Laboratory data

| composition | density [g/cm³], measured |
|---|---|
| EuGeS3 (triclinic, calculated from X-ray cell) | 4.24 |